Reported measurements

ZnS (at 13000 nm) | measured | refractive index 2.13
Na2Al12O19 (at 589 nm, hexagonal, in the basal plane) | measured | refractive index 1.67
Si (cubic, at 1-10 um, 300 K) | measured | refractive index 3.4
KI (Tl-activated) | measured | refractive index 1.65
Ge (approximate, infrared) | measured | refractive index 4
Ca4MgAl2Si3O14 (at 589 nm, along c) | measured | refractive index 1.652
CdSe (near the band gap, on its long-wavelength side, 300 K) | measured | refractive index 2.6
ZrO2 (film, at 500 nm, as-deposited by sputtering, mixed orthorhombic and monoclinic, not fully dense) | measured | refractive index 1.8
Zn (at 1060 nm, 298 K) | measured | refractive index 2.88
HgS (at 620 nm, α, along c, 298 K) | measured | refractive index 3.256
KAl2(PO4)2F(H2O)4 (at 589 nm, orthorhombic, least principal value) | measured | refractive index 1.528
Na2B4O7(H2O)5 (at 589 nm, in the basal plane) | measured | refractive index 1.461
Mn(UO2)2(PO4)2(H2O)8 (P21/c, at 589 nm, lehnerite, least principal value) | measured | refractive index 1.599
SiO2 (at 718.9 nm, quartz, absolute index (relative to vacuum), in the basal plane, 228 K) | measured | refractive index 1.5408
Be4Si2O7(OH)2 (Cmc21, at 589 nm, bertrandite, greatest principal value) | measured | refractive index 1.611
Mg2Cl(OH)3(H2O)4 (at 589 nm, korshunovskite, middle principal value) | measured | refractive index 1.538
BaCe(CO3)2F (at 589 nm, huanghoite, natural mineral, Ce about half of the rare earths, in the basal plane) | measured | refractive index 1.765
Na3AlF6 (film, cryolite, evaporated film, representative value) | measured | refractive index 1.35
Cu (film, at 10250 nm) | measured | refractive index 11
Pb5(CrO4)2(PO4)2(H2O) (at 589 nm, embreyite, least principal value) | measured | refractive index 2.2
ZnSe (zincblende, wavelength within 546-633 nm) | measured | refractive index 2.66
CsEr(SO4)2(H2O)4 (P21/c, at 665 nm, middle principal value) | measured | refractive index 1.544
Ge | measured | refractive index 4.1
SiO2 (at 193.583 nm, α, crystalline, in the basal plane) | measured | refractive index 1.66